Reported measurements

[experimental] (CaO)4(Al2O3)(H2O)19 (α1): density = 1.79 g/cm³
[experimental] SiO2 (amorphous, fused silica, fiber or wire, from specific gravity): density = 2.2 g/cm³
[experimental] NiBr2 (second of two forms, not specified which): density = 5.042 g/cm³
[experimental] Al(OH)3 (P21/c, gibbsite, measured specific gravity): density = 2.4 g/cm³
[experimental] C (P63/mmc, graphite, calculated from X-ray cell): density = 2.26 g/cm³
[experimental] C (fcc): density = 3.515 g/cm³
[experimental] Na2Pt(CN)4(H2O)3: density = 2.633 g/cm³
[experimental] CuIO3(OH) (salesite): density = 4.77 g/cm³
[experimental] CaSO4(H2O)2 (gypsum, specific gravity of mineral): density = 2.3 g/cm³
[experimental] K3PO4 (orthorhombic, 290 K): density = 2.564 g/cm³
[experimental] CoSO4(H2O) (monoclinic, 298 K): density = 3.08 g/cm³
[experimental] Ac (α, fcc, 298 K): density = 10.07 g/cm³
[experimental] Y3Al5O12 (Ia-3d, cubic): density = 4.553 g/cm³
[experimental] Ag (polycrystal, wrought, annealed): density = 10.49 g/cm³
[experimental] S (rhombic, given as specific gravity): density = 2.07 g/cm³
[experimental] (SbO)2SO4 (listed as specific gravity): density = 4.89 g/cm³